Laboratory data

## Mg (enthalpy of atomization at 25 C, 298 K)
Measured results
cohesive energy: 149 kJ/mol

## S (atomization enthalpy at 298 K, 298 K)
Measured results
cohesive energy: 279 kJ/mol

## TiO (enthalpy of atomisation at 298.15 K, 298.15 K)
Measured results
cohesive energy: 1238.8 kJ/mol

## Ag (standard atomization enthalpy)
Measured results
cohesive energy: 289 kJ/mol

## MgH2 (298 K)
Measured results
cohesive energy: 658.3 kJ/mol

## Ta (standard atomisation enthalpy)
Measured results
cohesive energy: 774 kJ/mol

## Tm (standard enthalpy of atomisation)
Measured results
cohesive energy: 232 kJ/mol

## Ir (ccp, atomization enthalpy at 298.15 K, not 0 K, 298.15 K)
Measured results
cohesive energy: 665 kJ/mol

## Ru (enthalpy of atomisation at 298 K, 298 K)
Measured results
cohesive energy: 642.7 kJ/mol

## Au
Measured results
cohesive energy: 368.2 kJ/mol

## Cu (enthalpy of atomisation at 298 K, not 0 K, 298 K)
Measured results
cohesive energy: 337.6 kJ/mol

## CaO (enthalpy of atomisation at 298.15 K, 298 K)
Measured results
cohesive energy: 1062.5 kJ/mol

## Tc (hexagonal, standard enthalpy of atomization at 298 K, 298 K)
Measured results
cohesive energy: 695 kJ/mol

## Al2O3 (α, 0 K)
Measured results
cohesive energy: 3052 kJ/mol

## Hf
Measured results
cohesive energy: 619.4 kJ/mol

## Sm (standard enthalpy of atomisation from the element's standard state, not 0 K energy)
Measured results
cohesive energy: 207 kJ/mol

## Dy (enthalpy of atomization from standard state, 298 K)
Measured results
cohesive energy: 291 kJ/mol

## Na (standard atomisation enthalpy)
Measured results
cohesive energy: 107 kJ/mol

## Cu2O (atomisation enthalpy at 298 K, 298.15 K)
Measured results
cohesive energy: 1094.4 kJ/mol

## Au (standard sublimation enthalpy, 298 K)
Measured results
cohesive energy: 368.2 kJ/mol

## SiO2 (α, 0 K)
Measured results
cohesive energy: 1851 kJ/mol

## Au (fcc)
Measured results
cohesive energy: 366.5 kJ/mol

## Mg (enthalpy of atomization to monatomic gas at 298 K, 298 K)
Measured results
cohesive energy: 147.1 kJ/mol

## Tm (atomisation enthalpy)
Measured results
cohesive energy: 232.2 kJ/mol

## Y (standard enthalpy of atomisation at 298.15 K, 298 K)
Measured results
cohesive energy: 421.3 kJ/mol

## Ba (enthalpy of atomisation at 25 C, 298 K)
Measured results
cohesive energy: 178 kJ/mol

## Ag (enthalpy of atomisation)
Measured results
cohesive energy: 284.9 kJ/mol

## Mg (hexagonal, enthalpy of sublimation)
Measured results
cohesive energy: 150 kJ/mol

## Li (atomisation enthalpy at 298 K, 298 K)
Measured results
cohesive energy: 161 kJ/mol

## Sr (standard enthalpy of atomization, 298 K)
Measured results
cohesive energy: 164 kJ/mol

## SiC (0 K)
Measured results
cohesive energy: 1227 kJ/mol

## Bi (enthalpy of atomisation at 298.15 K, 298 K)
Measured results
cohesive energy: 208.8 kJ/mol